CaF2 by measurement -> optical gap 11.5 eV
TiO2 (tetragonal) by measurement -> optical gap 3.0 eV
Zn0.99Co0.01O (film, wurtzite, direct, film on glass deposited at 450 °C, optical transmittance fit) by measurement -> optical gap 3.18 eV
TiO2 (I41/amd, film, anatase, sputtered, annealed in air, 79% packing density, 25% <001> orientation, optical transmittance) by measurement -> optical gap 3.29 eV
TiO2 (amorphous, film, indirect, anodic film grown at 3-5 V vs SCE, photoacoustic spectroscopy) by measurement -> optical gap 2.8 eV
Bi2Te2Se (optical transmission, in the basal plane, 300 K) by measurement -> optical gap 0.29 eV
Cs3Bi (approximate, 300 K) by measurement -> optical gap 0.7 eV
GeTe2 (amorphous, film, as-deposited by vacuum evaporation, Tauc plot) by measurement -> optical gap 0.85 eV
Ta2O5 (film, CVD, fine-grained, strong absorption onset, optical absorption) by measurement -> optical gap 4.2 eV
BiOBr (powder, undoped solvothermal microspheres) by measurement -> optical gap 2.63 eV
TiO2 (I41/amd, film, anatase, direct Tauc plot, deposited at 500 °C on glass, annealed at 500 °C, Tauc plot) by measurement -> optical gap 3.12 eV
Cd0.1Mn0.9Se (cubic, reflectance, 298 K) by measurement -> optical gap 1.94 eV